Values from experiment

According to lab measurements, CaLaBaCu2.94Fe0.06O7 (P4/mmm, relative to metallic Fe at RT; doublet F/C, Fe at Cu(2) site, for Fe, 298 K) has an isomer shift of 0.155 mm/s.
In the laboratory, Cs2(AuBr2)(AuI4) (powder, Au(III) site; reference stated as -1.276 mm/s shift relative to alpha-Fe, for Au, 16 K) shows an isomer shift of 1.74 mm/s.